As measured, K4Sr2W2Nb8O30 (tungsten-bronze type, ferroelectricity marked uncertain) is found to have a ferroelectric Curie temperature of 65 °C.
As measured, K0.5Bi0.5TiO3 (ceramic, relaxor, permittivity maximum at 10 kHz) is found to have a ferroelectric Curie temperature of 368 °C.
PbZr0.52Ti0.48O3 (ceramic, tetragonal perovskite, doped with 1% Nb2O5) was studied experimentally, and its ferroelectric Curie temperature equals 320 °C.
SbSI (atmospheric pressure, from maximum of field shift of absorption edge) was studied experimentally, and its ferroelectric Curie temperature equals 25 °C.
As measured, Sr2Bi4Ti5O18 (ceramic, five-layer Aurivillius, solid-state reaction) is found to have a ferroelectric Curie temperature of 285 °C.
As measured, Ba6FeNb9O30 (tungsten bronze type) is found to have a ferroelectric Curie temperature of -140 °C.
As measured, LiNbO3 (approximate, near-congruent composition) is found to have a ferroelectric Curie temperature of 1140 °C.
KNbO3 (perovskite, cubic to tetragonal transition) was studied experimentally, and its ferroelectric Curie temperature equals 435 °C.
As measured, Bi3TiNbO9 (Cmc21, ceramic, two-layer Aurivillius) is found to have a ferroelectric Curie temperature of 921 °C.
As measured, (K0.48Na0.52Nb0.95Sb0.05O3)0.96(Bi0.5(Na0.82K0.18)0.5ZrO3)0.04 (ceramic) is found to have a ferroelectric Curie temperature of 227 °C.
As measured, LiTaO3 (R3c, approximate) is found to have a ferroelectric Curie temperature of 620 °C.
BaTiO3 (ceramic, tetragonal, sol-gel nanocrystalline ceramic) was studied experimentally, and its ferroelectric Curie temperature equals 125 °C.
As measured, K4Sr21Nb54O158 (tetragonal tungsten bronze) is found to have a ferroelectric Curie temperature of 120 °C.
Bi3Ti1.5W0.5O9 (Cmc21, powder, Aurivillius n = 2, A2_1am, direct transition to I4/mmm) was studied experimentally, and its ferroelectric Curie temperature equals 735 °C.
As measured, BaLi0.4Al1.6F0.8O3.2 (hexagonal) is found to have a ferroelectric Curie temperature of 134 °C.
As measured, Ba(Zr0.05Ti0.95)O3 is found to have a ferroelectric Curie temperature of 102 °C.
K0.95Na0.05Ta0.57Nb0.43O3 was studied experimentally, and its ferroelectric Curie temperature equals 31 °C.
As measured, Ba0.85Ca0.15Ti0.9Zr0.1O3 (ceramic, rhombohedral-tetragonal phase boundary) is found to have a ferroelectric Curie temperature of 90 °C.
As measured, BaBi4Ti4O15 is found to have a ferroelectric Curie temperature of 396 °C.
K0.95Na0.05Ta0.58Nb0.42O3 was studied experimentally, and its ferroelectric Curie temperature equals 21 °C.
As measured, Bi0.68Pb0.22Ba0.1Fe0.68Ti0.32O3 (ceramic, perovskite, rhombohedral and tetragonal phases coexist) is found to have a ferroelectric Curie temperature of 600 °C.
As measured, Bi4Ti3O12 (undoped) is found to have a ferroelectric Curie temperature of 675 °C.
As measured, Pb(Zr0.95Ti0.05)O3 (ceramic, doped with 1 wt% Sb2O5) is found to have a ferroelectric Curie temperature of 202 °C.
As measured, Bi0.71Ba0.29Fe0.696Ti0.297Zn0.007O3 (ceramic, coarse-grained, doped with 0.22 wt% MnO2) is found to have a ferroelectric Curie temperature of 513 °C.
As measured, (KNbO3)0.32(LiNbO3)0.16(BaNb2O6)0.52 (tetragonal tungsten bronze) is found to have a ferroelectric Curie temperature of 480 °C.
Ge4SbTe5 (polycrystal, bulk alloy, endothermic peak) was studied experimentally, and its ferroelectric Curie temperature equals 329 °C.
BiFeO3 was studied experimentally, and its ferroelectric Curie temperature equals 830 °C.
As measured, Bi9Ti3Fe5O27 (layer-structure oxide, ferroelectricity marked uncertain) is found to have a ferroelectric Curie temperature of 830 °C.
As measured, Ba0.9Sr0.1TiO3 (ceramic, tetragonal) is found to have a ferroelectric Curie temperature of 79 °C.
LiNbO3 (R3c, trigonal, doped with 9% MgO) was studied experimentally, and its ferroelectric Curie temperature equals 1220 °C.
As measured, LiTaO3 (LiNbO3 type) is found to have a ferroelectric Curie temperature of 618 °C.
As measured, Pb(Fe0.67W0.33)O3 (perovskite) is found to have a ferroelectric Curie temperature of -75 °C.